Laboratory data

As measured, Fe2Zr (Fd-3m, C15) is found to have a unit cell of a = 7.07 Å.

As measured, LuMo2Al4 (I4/mmm, YbMo2Al4 type) is found to have a unit cell of a = 6.695 Å, c = 5.311 Å.

La1.7Bi0.3CoMnO6 (powder, orthorhombic perovskite, 298 K) was studied experimentally, and its unit cell equals a = 5.503 Å, b = 7.783 Å, c = 5.524 Å.

Ag3SbS3 (R3c, pyrargyrite) was studied experimentally, and its unit cell equals a = 11.047 Å, c = 8.719 Å.

Tb0.65Zr0.35Al3 (R-3m, HoAl3 type) was studied experimentally, and its unit cell equals a = 6.039 Å.

As measured, K4P4O12(H2O)2 is found to have a unit cell of a = 8.153 Å, b = 8.222 Å, c = 11.154 Å.

As measured, CsFeBP2O8(OH) is found to have a unit cell of a = 9.351 Å, b = 8.631 Å, c = 9.763 Å.

As measured, CaBi4Ti4O15 (ceramic, orthorhombic A21am, 0.2 wt% MnCO3 added, 298 K) is found to have a unit cell of a = 5.428 Å, b = 5.408 Å, c = 40.71 Å.

SrGa2Si2O8 (feldspar) was studied experimentally, and its unit cell equals a = 8.481 Å, b = 13.133 Å, c = 14.48 Å.

Ce2Ni7 (P63/mmc, Ce2Ni7 type, hP36) was studied experimentally, and its unit cell equals c = 24.52 Å.

VAl6 (hexagonal) was studied experimentally, and its unit cell equals a = 7.718 Å, c = 17.15 Å.

AgPb3MnSb5S12 (uchucchacuaite, orthorhombic) was studied experimentally, and its unit cell equals b = 19.32 Å.

As measured, NiO (cubic) is found to have a unit cell of a = 4.177 Å.

As measured, HCl (II (orthorhombic), 92.4 K) is found to have a unit cell of a = 5.082 Å, b = 5.41 Å, c = 5.826 Å.

Pu13Th6 (powder, ζ, orthorhombic, formula tentative, phase contains 30-33 at.% Th) was studied experimentally, and its unit cell equals a = 9.82 Å, b = 8.164 Å, c = 6.681 Å.

Au0.505Zn0.495 (Pm-3m, β', CsCl (B2) type, 298 K) was studied experimentally, and its unit cell equals a = 3.128 Å.